{"formula": "Si (intrinsic diffusion, for P)", "source": "measured", "activation energy of diffusion [eV]": 3.66}